Values from experiment

formula, source, thermal conductivity [W/(m K)]
"ZnS (hexagonal, impurities below 5e17 cm-3, 80 K)", measured, 155
"Y (P63/mmc, hcp, 293 K)", measured, 14.7
H2O (ice), measured, 2.44
"CeB6 (ceramic, total, hot-pressed sample, 298 K)", measured, 33.9
"Ni (highest-purity specimen, 300 K)", measured, 91
"Bi2Te2.7Se0.3 (lattice part, extrapolated to zero electrical conductivity, donor-doped)", measured, 1.03
"BeO (refractory material, 273.2 K)", measured, 300
GaAs (298 K), measured, 45.19
"BeO (P63mc, ceramic, wurtzite, approximate)", measured, 209.34
Ti (commercial purity), measured, 17.2
"UN (Fm-3m, NaCl type, 1273 K)", measured, 25.1
"Zr (98% purity, 10 K)", measured, 29
"V (bcc, 373 K)", measured, 30.8
Au, measured, 293.08
"AlN (ceramic, sintered with 5% Y2O3 + 0.5% C, yttrium aluminate second phase)", measured, 190
Sn (373 K), measured, 59.313
"AlN (ceramic, substrate ceramic)", measured, 260
"Ag (99.9% pure, 293 K)", measured, 407
"ZrSiO4 (I41/amd, ceramic, zircon, 1673 K)", measured, 4
"RhSb3 (Im-3, polycrystal, skutterudite, hot-pressed, 298 K)", measured, 13
"Ag (smoothed by polynomial fit in temperature, 298 K)", measured, 428.23
B4C (300 K), measured, 28.3
TiNi (298 K), measured, 10
"B4C (ceramic, approximate, bulk density 2.41 g/cm3, 293 K)", measured, 26.3
Ga, measured, 33
"As2S3 (amorphous, 313 K)", measured, 0.167
Zr (373 K), measured, 21.9
"Nb (99.92% purity, 473 K)", measured, 54.8
"SiO2 (amorphous, 83 K)", measured, 0.661
KCr(SO4)2(H2O)12 (0.2 K), measured, 0.04
"Cu2GeSe3 (high-temperature modification, stoichiometric sample)", measured, 0.691
"PbS (natural, n(300 K) = 1.48e17 cm-3, 150 K)", measured, 3.9